GaSb (B along [111], classical mass from Luttinger parameters, heavy holes) by measurement -> hole mass 0.43 m_e
Ge (averaged effective mass) by measurement -> hole mass 0.3 m_e
HgSe by measurement -> hole mass 0.31 m_e
GaP (average weighted mass) by measurement -> hole mass 0.6 m_e
PbSe (Fm-3m, NaCl type, transverse, 4.2 K) by measurement -> hole mass 0.034 m_e
GaAs (F-43m, zincblende, heavy holes, 300 K) by measurement -> hole mass 0.53 m_e
InP (F-43m, zinc-blende, heavy holes) by measurement -> hole mass 0.45 m_e
ZnS (hexagonal, heavy hole, along c) by measurement -> hole mass 1.4 m_e
GaAs (heavy holes) by measurement -> hole mass 0.54 m_e
InSb (cyclotron mass, p-type, heavier of two resonances, along [110], 1.8 K) by measurement -> hole mass 0.31 m_e
GaN (P63mc, wurtzite, heavy holes) by measurement -> hole mass 1 m_e
PbTe (band curvature mass, longitudinal) by measurement -> hole mass 0.27 m_e